Reported measurements

## Ag0.17Au0.83 (for Ag, 903 to 1283 K)
Experimental results
activation energy of diffusion: 41.02 kcal/mol

## Hf (for O, 773 to 1323 K)
Experimental results
activation energy of diffusion: 50.8 kcal/mol

## Te (for Te, in the basal plane, 578 to 673 K)
Experimental results
activation energy of diffusion: 46.69 kcal/mol

## Fe (polycrystal, α, for Mn, 1073 to 1173 K)
Experimental results
activation energy of diffusion: 52.5 kcal/mol

## Ni0.506Al0.494 (for Co, 1323 to 1623 K)
Experimental results
activation energy of diffusion: 52.5 kcal/mol

## Zn0.9911Ag0.0089 (for Ag, along c, 593 to 688 K)
Experimental results
activation energy of diffusion: 26.29 kcal/mol

## Ni0.7944Mo0.2056 (for Co, 1323 to 1523 K)
Experimental results
activation energy of diffusion: 58.5 kcal/mol

## CoO (in air, for Co)
Experimental results
activation energy of diffusion: 38.4 kcal/mol

## Ru0.7W0.3 (interdiffusion, from highest temperatures, for Ru)
Experimental results
activation energy of diffusion: 49.5 kcal/mol

## KAlSi2O6 (powder, leucite, natural crystals, anhydrous, bulk exchange of 10-20 um grains, for O, 1273 to 1573 K)
Experimental results
activation energy of diffusion: 14 kcal/mol

## Li (polycrystal, for Au, 320 to 426 K)
Experimental results
activation energy of diffusion: 10.49 kcal/mol

## Zr0.48Nb0.52C0.9 (for C, 2500 to 3100 K)
Experimental results
activation energy of diffusion: 96.5 kcal/mol

## Tl (β, for Tl, 503 to 553 K)
Experimental results
activation energy of diffusion: 20.7 kcal/mol

## Cu (alloy with 0-28.6 at% Zn, for Zn, 914 to 1157 K)
Experimental results
activation energy of diffusion: 42 kcal/mol

## Co0.726Ni0.274 (for Ni, 1436 to 1683 K)
Experimental results
activation energy of diffusion: 67.2 kcal/mol

## SiO2 (amorphous, type 3 silica, for Na, 1013 to 1473 K)
Experimental results
activation energy of diffusion: 35.2 kcal/mol